Laboratory data

composition & method & magnetic anisotropy constant [MJ/m³] \\
\hline
Fe0.2Co0.15Ni0.65 (K1, 473 K) & experiment & -0.0001 \\
GdCo4 (amorphous, film, uniaxial Ku, unannealed) & experiment & 0.018 \\
Ni0.9872V0.0128 (K1, 77 K) & experiment & -0.036 \\
Gd22Tb4Fe74 (amorphous, film, uniaxial constant Ku) & experiment & 0.04 \\
FePt (P4/mmm, L1_0) & experiment & 7 \\
Y2.3Eu0.66Tb0.04Fe3.85Ga1.15O12 (Ia-3d, film, garnet, uniaxial, LPE bubble film) & experiment & 0.00102 \\
Fe0.513Co0.097Ni0.390 (K1, 298 K) & experiment & 0.006 \\
Ni50.7Mn27.8Ga21.6 (10M martensite) & experiment & 0.152 \\
Fe0.208Co0.148Ni0.644 (K1; composition converted from mass %, 293 K) & experiment & 0.0009 \\
Mn1.55Fe1.45O4 (290 K) & experiment & -0.002 \\
Mn0.1Fe2.9O4 (295 K) & experiment & -0.013 \\
Mg0.97Fe2.03O4 (polycrystal, spinel, K1, 299 K) & experiment & -0.0031 \\
BaAl0.2Fe11.8O19 (P63/mmc, M structure (magnetoplumbite), K1, 298 K) & experiment & 0.33 \\
GdCo5 (P6/mmm, CaCu5 type) & experiment & 4.02 \\
Fe0.260Co0.246Ni0.494 (K1; composition converted from mass %, 473 K) & experiment & 0.0004 \\
Y2Fe14B (4.2 K) & experiment & 0.8 \\
NiFe2O4 (spinel, 300 K) & experiment & -0.0069 \\
CoFe2O4 (Fd-3m, spinel, K1, 298 K) & experiment & 0.38 \\
Co0.7Zn0.3Fe2O4 (293 K) & experiment & 0.0236 \\
MnAl & experiment & 1.3 \\
BaFe12O19 (K1) & experiment & 0.33 \\
CoFe2O4 (cubic, K1, 298 K) & experiment & 0.27 \\
FePt (film, L10, Ku, partially ordered S = 0.53, deposited at 200 C) & experiment & 0.76 \\
Fe3O4 (magnetite, K1, 298 K) & experiment & -0.0136 \\